Measured properties

As measured, SiO2 (at 1064 nm, α-quartz, d11) is found to have a second-harmonic coefficient of 0.32 pm/V. As measured, LiNbO3 (at 852 nm, d31, doped with 1% MgO) is found to have a second-harmonic coefficient of 4.8 pm/V. KH2PO4 (at 1064 nm, tetragonal, class -42m, d36) was studied experimentally, and its second-harmonic coefficient equals 0.44 pm/V. As measured, KB5O8(H2O)4 (at 532.1 nm, d31) is found to have a second-harmonic coefficient of 0.04 pm/V. PbS2O6(H2O)4 (at 694 nm, d11) was studied experimentally, and its second-harmonic coefficient equals 0.15 pm/V. BaB2O4 (at 1319 nm, β, d22, absolute value) was studied experimentally, and its second-harmonic coefficient equals 1.89 pm/V. As measured, KNbO3 (at 1060 nm, orthorhombic, d31, 298 K) is found to have a second-harmonic coefficient of -11.3 pm/V. GaAs (d14) was studied experimentally, and its second-harmonic coefficient equals 94 pm/V. Se (at 28000 nm, trigonal, d11) was studied experimentally, and its second-harmonic coefficient equals 184 pm/V. As measured, NH4H2PO4 (at 1064 nm, d36) is found to have a second-harmonic coefficient of 0.5 pm/V. Ag3SbS3 (R3c, at 10600 nm, pyrargyrite, d22) was studied experimentally, and its second-harmonic coefficient equals 8.2 pm/V. Ba2NaNb5O15 (at 1064.2 nm, d33) was studied experimentally, and its second-harmonic coefficient equals -20 pm/V. CdSiP2 (chalcopyrite, d14) was studied experimentally, and its second-harmonic coefficient equals 84.5 pm/V. ZnSe (at 1300 nm, cubic, d14) was studied experimentally, and its second-harmonic coefficient equals 30 pm/V. As measured, Ba2NaNb5O15 (d24) is found to have a second-harmonic coefficient of -15 pm/V. As measured, Ba2NaNb5O15 (at 1064.2 nm, d31, relative to d11 of quartz) is found to have a second-harmonic coefficient of 12 pm/V. KH2PO4 (at 694.3 nm, d14) was studied experimentally, and its second-harmonic coefficient equals 0.48 pm/V. KTiOAsO4 (at 1064 nm, d15) was studied experimentally, and its second-harmonic coefficient equals 2.3 pm/V. As measured, BaTiO3 (at 1064.2 nm, d31, point group 4mm) is found to have a second-harmonic coefficient of 15.7 pm/V. As measured, K3Li2Nb5O15 (at 1064 nm, tetragonal, class 4mm, d33) is found to have a second-harmonic coefficient of 11.2 pm/V. As measured, LiGaO2 (orthorhombic, d33) is found to have a second-harmonic coefficient of 0.57 pm/V. LiTaO3 (at 1064 nm, d33, absolute value) was studied experimentally, and its second-harmonic coefficient equals 13.8 pm/V. As measured, Ba2NaNb5O15 (at 1064 nm, d15) is found to have a second-harmonic coefficient of -12.8 pm/V. As measured, BaTiO3 (at 1058 nm, tetragonal, d15) is found to have a second-harmonic coefficient of 17.2 pm/V.